Reported measurements

PbCl2 was studied experimentally, and its bulk modulus equals 34 GPa.
Ba2FeMoO6 (I4/mmm, tetragonal double perovskite, equation-of-state fit to 4.7 GPa, B' = 4, 290 K) was studied experimentally, and its bulk modulus equals 190 GPa.